Laboratory data

compound & method & thermal conductivity [W/(m K)] \\
\hline
TiN (ceramic, cubic) & experiment & 24 \\